Measured properties

In the laboratory, Mn2SiO4 (Pnma, tephroite, O2 site, in applied magnetic field, for O, 20 K) shows an ordered moment of 0.48 μB.

In the laboratory, Cr2O3 (R-3c, for Cr, 4.2 K) shows an ordered moment of 2.8 μB.

In the laboratory, NdFeO3 (Pnma, for Fe, 43 K) shows an ordered moment of 4.57 μB.

In the laboratory, FeGe (P6/mmm, hexagonal B35 (CoSn type), component along c of double-cone structure, for Fe, along c, 4.2 K) shows an ordered moment of 1.7 μB.

According to lab measurements, Y2Fe14B (8j1 site, for Fe, 4.2 K) has an ordered moment of 2.4 μB.

According to lab measurements, Y(Mn0.7Fe0.3)12 (I4/mmm, 8i site, average over Mn and Fe, for Mn/Fe, 78 K) has an ordered moment of 1.3 μB.

According to lab measurements, NpMn2 (Fd-3m, cubic Laves phase (MgCu2 type), for Np) has an ordered moment of 0.3 μB.

In the laboratory, FePd (P4/mmm, CuAu type, ordered state, for Fe) shows an ordered moment of 2.9 μB.